Values from experiment

Researchers measured Ag (isotropic, derived from tabulated elastic moduli) and found that its transverse speed of sound is 1698 m/s.